- (PbS)1.12VS2 (monoclinic misfit layer, PbS sublattice): unit cell (experimental) a = 5.72 Å